Reported measurements

formula	density (measured) [g/cm³]
Ni (at STP)	8.902
CuF2(H2O)2 (monoclinic, 298 K)	2.934
BN (293 K)	2.2
CaTiO3 (orthorhombic perovskite)	4.03
ZrCl4 (monoclinic, 298 K)	2.8
Cu2O (Pn-3m, cuprite)	6.1
Ca3Cr2Si3O12 (uvarovite, garnet, 298 K)	3.85
MgSiO3 (R-3, ilmenite type, from unit cell)	3.81
C (graphite, true density)	2.22
SrY2S4 (orthorhombic)	3.82
KClO4 (F-43m, cubic, X-ray density, 613 K)	2.177
Nd2O3 (293 K)	7.24
LiMnO4(H2O)3 (P63mc)	2.06
MgF2 (tetragonal)	3.18
FeBiO3 (perovskite, from unit-cell volume)	8.331
Ca2SiO4 (α')	3.31
Hg4InAs2.5Br3.5 (hexagonal, X-ray density)	7.067
Pb5S2I6 (X-ray density)	6.79
(MgCO3)4Mg(OH)2(H2O)4	2.3
CeB6 (cubic)	4.79
Bi (trigonal, 293 K)	9.8
SO2(NHAg)2 (P21/c)	4.53
Au (cast, 288 to 293 K)	19.25
SiO2 (quartz, specific gravity, natural mineral, 298 K)	2.65
AgCl0.195Br0.805	6.309
ZnSO4(H2O)7 (orthorhombic)	1.96
Be (P63/mmc, hcp, 1523 K)	1.721
Tl (specific gravity relative to water, 293 K)	11.85
CaFe0.7Mg0.3(SiO3)2 (ferrosalite, monoclinic pyroxene)	3.4
TlPF6 (298 K)	4.6
Si1.8Al4.2O4.2N3.8 (ceramic, β-Sialon)	3.05
K2Te(S2O3)2 (P21/c, monoclinic)	2.75